{"formula": "Au (film, at 10000 nm, freshly evaporated mirror coating)", "source": "experimental", "reflectance [%]": 99.4}